Laboratory data

NaPu2(PO4)3 (powder, NZP type (β), rhombohedral) by measurement -> unit cell a = 9.11 Å, c = 23.84 Å
Li6PS5Br (F-43m, powder, argyrodite) by measurement -> unit cell a = 9.98 Å